Values from experiment

formula, source, Poisson's ratio
"SiO2 (ceramic, trigonal, polycrystal average computed from measured single-crystal data, 293 K)", measured, 0.082
"Al (polycrystal, 99.5% purity)", measured, 0.34
TiC, measured, 0.1908
Mg2Pb, measured, 0.21
"Na (quasi-isotropic, 298 K)", measured, 0.3788
Ge (isotropic aggregate from single-crystal data), measured, 0.207
Dy2SrAl2O7, measured, 0.257
"Ti (isotropic aggregate, 293 K)", measured, 0.321
Fe (99.9+% purity), measured, 0.29
"Mn (α, complex cubic)", measured, 0.24
"Ge (Fd-3m, diamond cubic, 125 to 375 K)", measured, 0.278
"Ge ((111) face, in the plane of a (111) wafer)", measured, 0.249
"MnAs (from measured elastic constants, load along c, along c)", measured, 0.22
U3Si2, measured, 0.177
"Si (v12, axes along <100>, along [100])", measured, 0.28
Co0.95Pd0.05Te0.05Sb3 (polycrystal), measured, 0.226